Laboratory data

| formula | linear thermal expansion coefficient [10⁻⁶/K], measured |
|---|---|
| (Mo0.52Nb0.48)5Si3 (I4/mcm, powder, W5Si3 type, along a, 293 to 773 K) | 6.2 |
| CrB2 (P6/mmm, AlB2 type) | 11 |
| Mo2C (β, 298 to 1273 K) | 6.15 |
| Y5Si3 (approximate, 1173 K) | 9 |
| Mg (polycrystal, recommended, averaged from single-crystal data, 500 K) | 29.1 |
| Mn0.110Ag0.890 (772 K) | 22.67 |
| La2O2S (P-3m1, hexagonal, in the basal plane) | 3 |
| WC (along a) | 6.7 |
| CO2 (solid, 173 K) | 355 |
| BeO (ceramic, 99.5% BeO, specific gravity 2.88, 298 to 573 K) | 6 |
| Ce2S3 (300 to 1350 K) | 10.45 |
| Ag2Al (powder, along c, 500 K) | 16 |
| Tb (1000 K) | 14.7 |
| PbI2 (313 K) | 33.6 |
| SiO2 (quartz, mean across the alpha-beta transition, along c, 273 to 1003 K) | 13.5 |
| MgF2 (293 K) | 10.4 |